Reported measurements

compound & method & cohesive energy [eV per atom] \\
\hline
Nb (heat of vaporisation to atoms) & experiment & 7.5 \\
Cr (Im-3m, bcc) & experiment & 4.1 \\
Yb (Fm-3m, fcc) & experiment & 1.6 \\
W (sublimation enthalpy) & experiment & 8.8 \\